Values from experiment

compound, source, superconducting temperature [K]
"Ti55Nb30Si15 (amorphous, approximate minimum, after annealing 1 h at about 670 K)", experimental, 4.1
"V3Ir (Pm-3n, A15)", experimental, 1.7
Cr3Rh, experimental, 0.072
"La1.6Sr0.2Gd0.2CuO4 (I4/mmm, K2NiF4 type, oxygen content 4-y, not determined)", experimental, 18
"YBa2Cu3O6.35 (underdoped, annealed at room temperature after quenching; oxygen content set from literature comparison)", experimental, 13.5
BaPb0.7Bi0.3O3 (sputtered epitaxial film on SrTiO3), experimental, 10.5
"V3Si (Pm-3n, film, A15)", experimental, 16.8
"MgB2 (polycrystal, 98.5% pure powder, sintered at high pressure)", experimental, 37
"HoBa2Cu3O7 (Pmmm, 123, maximum Tc; O7-delta)", experimental, 93
"La1.85Sr0.15CuO4 (optimally p-doped, approximate)", experimental, 38
"Hg2Ba2CaCu2O8 (Hg-2212, highest reported, nominal oxygen content)", experimental, 44
"Tl2Ba2CuO6 (polycrystal, 2201, excess oxygen, strongly affects value)", experimental, 49